Experiment gives Al2.25Si0.75O4.875 (mullite (3:2)) a unit cell of a = 7.54 Å, b = 7.67 Å.

Experiments find that Rb (Im-3m, bcc, 5 K) has a unit cell of a = 5.59 Å.

Experiments find that Mo2B5 (R-3m, D8i (Mo2B5 type)) has a unit cell of a = 3.01 Å, c = 20.93 Å.

Experiments find that UIr2Ge2 (LT, primitive orthorhombic) has a unit cell of a = 4.054 Å, b = 4.195 Å, c = 10.25 Å.

Experiments find that NiF2 (tP6) has a unit cell of a = 4.65 Å.

Experiment gives SmCo3.9BH2.6 (P6/mmm, CeCo4B type, 298 K) a unit cell of a = 5.231 Å, c = 7.044 Å.

Experiment gives V4C3 (R-3m, laitakarite type) a unit cell of a = 2.917 Å, c = 27.83 Å.

Experiments find that SnI4(S8)2 (orthorhombic) has a unit cell of b = 21.834 Å.

Experiments find that ThAl3 has a unit cell of a = 6.49 Å, c = 4.62 Å.

Experiment gives K12Al12Si12O48(H2O)24 (powder, zeolite A, potassium ion exchanged) a unit cell of a = 12.31 Å.

Experiments find that TmS has a unit cell of a = 5.42 Å.

Experiment gives UAlNiH2.74 (P-62m, Fe2P type) a unit cell of a = 7.223 Å, c = 3.953 Å.

Experiment gives K2Pb(SO4)2 (trigonal) a unit cell of c = 20.863 Å.

Experiments find that ThAl2 (P6/mmm, AlB2 type) has a unit cell of a = 4.388 Å, c = 4.162 Å.

Experiments find that Lu2SiO5 (Ce-doped, 298 K) has a unit cell of a = 14.243 Å, b = 6.633 Å, c = 10.235 Å.

Experiments find that Fe(SO4)(OH)(H2O)2 (butlerite) has a unit cell of a = 6.44 Å, b = 7.31 Å, c = 5.87 Å.

Experiments find that WSi2 (I4/mmm, MoSi2 type) has a unit cell of a = 3.218 Å, c = 7.896 Å.

Experiment gives NiGa (Pm-3m, CsCl type) a unit cell of a = 2.88 Å.

Experiment gives ThO2 (face-centred cubic) a unit cell of a = 5.596 Å.

Experiments find that BaPd(CN)4(H2O)4 has a unit cell of a = 11.98 Å, b = 13.83 Å, c = 6.73 Å.

Experiments find that Mo0.658W0.342 (308 K) has a unit cell of a = 3.152 Å.

Experiments find that AuCd (AuCd type, room-temperature phase) has a unit cell of a = 3.15 Å, c = 4.75 Å.

Experiments find that Yb0.9Ir4Sb10.2Sn1.8 (Im-3, filled skutterudite) has a unit cell of a = 9.278 Å.

Experiment gives TaO2 (P42/mnm, δ, rutile) a unit cell of a = 4.709 Å, c = 3.065 Å.

Experiments find that Co (hP2) has a unit cell of a = 2.507 Å.

Experiment gives RhAl (Pm-3m, CsCl type) a unit cell of a = 2.98 Å.

Experiments find that MnTe (P63/mmc, α, NiAs type, 175 K) has a unit cell of a = 4.13 Å, c = 6.672 Å.

Experiments find that La0.77B6 (Pm-3m, CaB6 type) has a unit cell of a = 4.156 Å.

Experiments find that Ba8CoRh6O21 (hexagonal axes, commensurate composite structure) has a unit cell of a = 10.043 Å.

Experiment gives Cu2CdSiS4 (orthorhombic) a unit cell of a = 7.614 Å.

Experiments find that NaY3SiS7 (hexagonal) has a unit cell of a = 9.766 Å, c = 5.706 Å.

Experiment gives Ce3Pd23.75B6 a unit cell of a = 11.745 Å, b = 10.457 Å, c = 15.976 Å.